- Re (film, vapour-quenched disordered film, not bulk): superconducting temperature (measured) 7.5 K
- TlCaBa2Cu2O7 (P4/mmm, approximate maximum value): superconducting temperature (measured) 103 K
- CeIr3: superconducting temperature (measured) 3.3 K
- YBa2Cu3O7: superconducting temperature (measured) 89 K